Values from experiment

composition	optical gap (experimental) [eV]
Cs5P5Se12 (P-4, approximate absorption edge)	2.17
SnO (film, ultrathin 2D film printed from liquid metal, Tauc plot)	3.7
LiNbO3 (film, laser-deposited in vacuum, annealed at 600 C in oxygen, optical absorption, 298 K)	3.78
Si6O3H6 (siloxene, planar, as prepared, approximate absorption edge, diffuse reflectance)	2.6
TiO2 (I41/amd, film, anatase, sputtered at 1.25 mTorr O2, annealed 500 C, nanocrystalline, not fully dense, UV-Vis transmittance and reflectance)	3.28
MgO (Fm-3m, rock salt, direct, from exciton states, 85 K)	7.67
ZnO (P63mc, film, wurtzite, direct, as-grown by chemical bath deposition, Tauc plot and derivative)	3.2
YNbO4 (luminescence excitation spectrum)	4.3